Experimental results

composition, source, band gap [eV]
Cd6V2Se5O21 (monoclinic), experimental, 2.14
Rb2ZnSi3S8 (triclinic), experimental, 3.66
CuInSe2 (bulk), experimental, 1.04
"Mg0.86Zn0.14O (film, cubic, PLD film on (0001) sapphire)", experimental, 6.0
"BiCuSeO (P4/nmm, ZrCuSiAs type, approximate value, pristine compound)", experimental, 0.8
SrBi2Ta2O9 (photoconductivity), experimental, 3.94
"Te (trigonal, 0 K)", experimental, 0.33
"ZnSe (zincblende, direct, 300 K)", experimental, 2.71